Measured properties

In the laboratory, C (amorphous, film, a-C, dc magnetron sputtered at 50 W) shows a refractive index of 2.73.